Laboratory data

Experiment gives Yb (Fm-3m, fcc, for Yb-Yb, 298 K) a bond length of 3.9 Å.